Measured properties

## Cu0.58Ni0.42 (83 to 273 K)
Measured results
linear thermal expansion coefficient: 11.89 10⁻⁶/K